Values from experiment

formula, source, unit cell
CaC2 (tetragonal), lab-measured, "a = 3.878 Å, c = 6.383 Å"